Experimental results

By experiment, one obtains for Ge (heavy hole, along [111]) a hole mass of 0.376 m_e.
By experiment, one obtains for CuBr (heavy holes) a hole mass of 1.5 m_e.
Measurements on InP (cubic, light holes) yield a hole mass of 0.12 m_e.
By experiment, one obtains for CdSe (P63mc, wurtzite, in the basal plane) a hole mass of 0.45 m_e.
Measurements on CdTe (heavy hole, along [110]) yield a hole mass of 0.81 m_e.
Measurements on Pb0.865Sn0.135Te (Fm-3m, NaCl structure, L-point valley, band-edge mass, longitudinal) yield a hole mass of 0.17 m_e.
Measurements on PbSe (curvature mass of one valley, transverse, 298 K) yield a hole mass of 0.047 m_e.
By experiment, one obtains for SiC (6H, longitudinal) a hole mass of 1.85 m_e.
Measurements on GaAs (heavy hole, along [111]) yield a hole mass of 0.8 m_e.
Measurements on PbTe (single-valley band curvature mass, longitudinal, 298 K) yield a hole mass of 0.27 m_e.
Measurements on GaAs (zincblende, heavy holes, 300 K) yield a hole mass of 0.5 m_e.
By experiment, one obtains for PtSb2 (Pa-3, cubic, ellipsoid, first perpendicular component) a hole mass of 0.098 m_e.
By experiment, one obtains for GaSb (smallest effective mass) a hole mass of 0.06 m_e.
By experiment, one obtains for Si (density-of-states, split-off band ignored) a hole mass of 0.6 m_e.
By experiment, one obtains for Sb2Te3 (R-3m, trigonal) a hole mass of 0.3 m_e.
By experiment, one obtains for PbS (Fm-3m, halite, 300 K) a hole mass of 0.29 m_e.
By experiment, one obtains for Si (Fd-3m, diamond, density-of-states) a hole mass of 0.591 m_e.
By experiment, one obtains for SiC (α, averaged hole mass) a hole mass of 1 m_e.
By experiment, one obtains for CdS (300 K) a hole mass of 0.81 m_e.
By experiment, one obtains for GaSb (F-43m, zinc blende, heavy holes) a hole mass of 0.36 m_e.
By experiment, one obtains for GaP (F-43m, zincblende, heavy holes, 300 K) a hole mass of 0.57 m_e.
Measurements on InAs (F-43m, zincblende, light holes, 4.2 K) yield a hole mass of 0.026 m_e.
By experiment, one obtains for InSb (light holes, 300 K) a hole mass of 0.016 m_e.
By experiment, one obtains for Ge (Fd-3m, diamond, heavy holes, 298 K) a hole mass of 0.28 m_e.